The forbidden gap is 3.63 eV for SrZnGeS4 and 0 eV for SrPt2As2.